Measured properties

compound, source, superconducting temperature [K]
BaFe1.8Co0.2As2, experimental, 24
"Y0.65Th0.35C1.35 (I-43d, bcc Pu2C3 type, high-pressure high-temperature synthesis, measured at ambient pressure)", experimental, 17
BaPbO3 (orthorhombic), experimental, 0.5
"Tl2Ba2Ca2Cu3O10 (Tl-2223, approximate)", experimental, 125